Experimental results

| composition | Young's modulus [GPa], measured |
|---|---|
| Si3N4 (whisker, tensile along whisker axis) | 379 |
| Cr (bcc) | 279 |
| GaAs (along [111], 293 K) | 140 |
| MoS2 (ultrathin 2D layer) | 270 |
| Zr (293 K) | 100 |
| ZnSe (polycrystal, chemical vapour deposited, 298 K) | 67 |
| SiC (mirror-blank material, density 3.13 g/cm3) | 400 |
| Ti0.99C0.01 (1 at.% C added) | 119 |
| Si3N4 (ceramic, hot-pressed tool material) | 300 |
| Si3N4 (ceramic, dense) | 320 |
| Fe (bcc) | 207 |
| Ce (298 K) | 30 |
| Ti (P63/mmc, polycrystal, α, hcp, untextured, 1155 K) | 58 |
| Cu (oxygen-free copper, wrought, annealed, 298 K) | 117 |
| MoSi2 (I4/mmm, C11_b) | 440 |
| Ti (polycrystal, commercial purity, annealed bar, 293 K) | 105 |